Experimental results

According to lab measurements, Mg1.2Fe1.6V0.2O4 (Fd-3m, spinel, quenched from 850 C) has a Curie temperature of 192 °C.

According to lab measurements, Mn0.51Sb0.49 (P63/mmc, NiAs type) has a Curie temperature of 314 °C.